Table 7. Band gap of some solids
Material	Eg (eV)
RbHg	0
Ho₂O₃	5.3